When (NH4)Fe2(OH)(PO4)2(H2O)2 (spheniscidite) is measured, the unit cell is a = 9.75 Å, b = 9.63 Å, c = 9.7 Å.
When Mn (I-43m, α, quenched from 500 C) is measured, the unit cell is a = 8.911 Å.
Researchers measured Na (Im-3m, bcc, 80 K) and found that its unit cell is a = 4.25 Å.
Researchers measured Ca2Al4Si12O32(H2O)8 (yugawaralite) and found that its unit cell is a = 6.72 Å, b = 13.93 Å, c = 10.04 Å.